compound, source, resistivity [μΩ cm]
Zr15Nb70Si15 (amorphous), experimental, 250